Ag2S (β) was studied experimentally, and its hole mass equals 0.23 m_e.